Ta (298 K) | measured | thermal conductivity 63 W/(m K)
Cu2GeSe3 (high-temperature modification, stoichiometric sample) | measured | thermal conductivity 0.69 W/(m K)